{"formula": "KBr (for Pb, 573 to 673 K)", "source": "measured", "activation energy of diffusion [eV]": 0.91}
{"formula": "Ag (for Cu)", "source": "measured", "activation energy of diffusion [eV]": 2}
{"formula": "Si (apparent diffusivity, unlimited vacancy supply, interstitial-limited, for Au)", "source": "measured", "activation energy of diffusion [eV]": 1.1}
{"formula": "Si (monatomic hydrogen, for H)", "source": "measured", "activation energy of diffusion [eV]": 0.48}
{"formula": "Cu (for Ni)", "source": "measured", "activation energy of diffusion [eV]": 2.5}
{"formula": "Si (apparent diffusivity, vacancy-controlled, for Au)", "source": "measured", "activation energy of diffusion [eV]": 3.1}
{"formula": "In0.72Ga0.28As0.6P0.4 (film, effective, from diffusion depth squared over time, undoped layer, Zn-saturated ampoule source, for Zn, 698 to 798 K)", "source": "measured", "activation energy of diffusion [eV]": 1.6}
{"formula": "NaCl (impurity diffusion in saturation limit, for Mn)", "source": "measured", "activation energy of diffusion [eV]": 0.95}
{"formula": "PbS (with Ag2S added, for Cu, 473 to 773 K)", "source": "measured", "activation energy of diffusion [eV]": 0.31}
{"formula": "Zn (dilute, for Ni, along c, 563 to 663 K)", "source": "measured", "activation energy of diffusion [eV]": 1.3}
{"formula": "ZnS (for Au)", "source": "measured", "activation energy of diffusion [eV]": 0.73}
{"formula": "W (Im-3m, bcc, for W)", "source": "measured", "activation energy of diffusion [eV]": 6.2}
{"formula": "CdTe (Cd saturation, for In, 773 to 1073 K)", "source": "measured", "activation energy of diffusion [eV]": 1.8}
{"formula": "Nb (below -50 C, dilute H limit, for H)", "source": "measured", "activation energy of diffusion [eV]": 0.068}
{"formula": "CdSe (at constant Cd pressure, for Cd, 818 to 1212 K)", "source": "measured", "activation energy of diffusion [eV]": 0.99}
{"formula": "LiNbO3 (effective, proton exchange in benzoic acid, for H, along c)", "source": "measured", "activation energy of diffusion [eV]": 0.95}
{"formula": "GaSb (labelled II of two, for Fe, 773 to 923 K)", "source": "measured", "activation energy of diffusion [eV]": 2.3}
{"formula": "NbC (for C, 1973 to 2473 K)", "source": "measured", "activation energy of diffusion [eV]": 3.2}
{"formula": "ZnO (ceramic, sintered pellets, in air, for Zn, 928 to 1643 K)", "source": "measured", "activation energy of diffusion [eV]": 3}
{"formula": "Si (intrinsic, singly negative vacancy term, for As)", "source": "measured", "activation energy of diffusion [eV]": 4}
{"formula": "PdH0.04 (α, for H)", "source": "measured", "activation energy of diffusion [eV]": 0.23}
{"formula": "KC24 (stage-2 graphite intercalation compound, for K)", "source": "measured", "activation energy of diffusion [eV]": 0.13}
{"formula": "Ge (for As)", "source": "measured", "activation energy of diffusion [eV]": 3}
{"formula": "V (Im-3m, bcc, for V)", "source": "measured", "activation energy of diffusion [eV]": 3.2}